| formula | superconducting temperature [K], measured |
|---|---|
| Ba0.13O3W (tetragonal) | 1.9 |
| Hg (α, zero resistance) | 4.15 |
| BrMo6Se7 (hP15, Mo6PbS8 type) | 7.1 |
| SrPtGe3 (I4mm, polycrystal, BaNiSn3 type) | 1 |
| Nb0.6Ti0.4 | 10.6 |
| Tc (P63/mmc, hcp) | 8 |
| NbN (film, epitaxial sputtered film on MgO(100), approximate) | 16 |
| UBe12.65Ga0.35 (polycrystal, arc cast, nominal composition) | 0.39 |
| MgB2 (at 50% of normal-state resistance) | 39 |
| La1.85Sr0.15CuO4 (ceramic) | 38 |
| Li2Mo6S8 (R-3, Mo6PbS8 type) | 4.2 |
| La1.85Ca0.15CuO4 (onset, nominal oxygen content) | 22 |
| Li2Pt3B0.95Al0.05 (P4332, polycrystal, zero magnetic field) | 2.2 |
| Pr2Ba4Cu7O14.44 (polycrystal, onset, vacuum-reduced and furnace cooled) | 26.5 |
| LaNiAsO (undoped) | 2.4 |
| YBa2Cu2.88Zn0.12O6.83 (orthorhombic 1-2-3, zero resistance) | 28 |
| Nb3Ge (film, nominal value) | 23 |
| Nb60Mo20Si20 (amorphous, melt-quenched amorphous alloy) | 5 |
| Sr0.85Nd0.15CuO2 (polycrystal, oxygen deficient) | 31 |
| NbC (Fm-3m, B1, near-stoichiometric, C/Nb 0.98-1.00) | 11 |
| NbC | 12 |
| Bi2Sr2CuO6 (approximate, oxygen content 6+y) | 11 |
| Sr4C60 | 4.4 |
| SmFe0.95Co0.05AsO | 5.1 |
| Ba24Si100 | 1.4 |
| LaPt2 (Fd-3m, C15) | 0.54 |
| PrFeAsO0.65 (P4/nmm, polycrystal, nominal oxygen content, actual deficiency likely smaller) | 48 |
| Nb (film, 10 nm thick film on sapphire) | 7.06 |
| HgBa2Ca2Cu3O8 (optimal hole doping, oxygen content 8+x) | 133 |
| TlSr2Ca0.4Lu0.6Cu2O7 (oxygen-annealed, oxygen content 7-delta) | 68 |
| LaFe4P12 (filled skutterudite) | 4.6 |
| YBa2Cu3O7 (film, on MgO, processed at 720 C) | 87 |